Reported measurements

composition, source, resistivity [μΩ cm]
Cu0.893Ni0.107 (293 K), experimental, 15
MoSi2, experimental, 15
TiN, experimental, 23
Rh (298 K), experimental, 5
Ca (298 K), experimental, 3.9
Al (bulk metal), experimental, 2.6
"Ni (commercially pure, 293 K)", experimental, 7.2
"Pt0.8Ir0.2 (annealed at 1000 C, 273 K)", experimental, 30
Al (298 K), experimental, 2.7
"K (residual resistivity subtracted, 295 K)", experimental, 7.2
TiB2 (hexagonal), experimental, 9
Al (conductivity), experimental, 2.6
"Al (ideally pure element, intrinsic part, 80 K)", experimental, 0.25
"Cu (film, as-deposited film on TiN)", experimental, 2.3
"W (wire, 293 K)", experimental, 5.5
"Pb (wire, 293 K)", experimental, 22